Measured properties

| compound | activation energy of diffusion [kcal/mol], measured |
|---|---|
| CaFe2O4 (for Ca, 1073 to 1473 K) | 86 |
| NaCl (Fm-3m, halite, for Na, 773 to 1023 K) | 46 |
| CoO (slightly Co-deficient oxide, in oxygen, for Co, 1273 to 1623 K) | 34 |
| Cu0.907Ni0.093 (polycrystal, for Zn, 1068 to 1313 K) | 48 |
| Ti (polycrystal, β, 98.94% pure, for Mo, 1173 to 1373 K) | 33 |
| Ti (polycrystal, β, lower-energy term of two, for Ni, 1198 to 1873 K) | 30 |
| Cd0.25Mg0.75 (disordered, for Cd, 428 to 554 K) | 13 |
| Fe (α (bcc), for Co) | 63 |
| Cu (alloy with 0-9.25 at% Zn, for Zn, 914 to 1157 K) | 42 |
| Co0.81Fe0.15Ti0.04 (polycrystal, for Co, 1373 to 1473 K) | 51 |
| Mo (polycrystal, for P, 2273 to 2473 K) | 80 |
| Al (chemical diffusion, 0.03 at% Be, for Be, 773 to 908 K) | 43 |